UO4(H2O)4 (at 589 nm, greatest principal value) by measurement -> refractive index 1.712
ThO2 (film, at 633 nm, 95.2 nm thick film) by measurement -> refractive index 1.808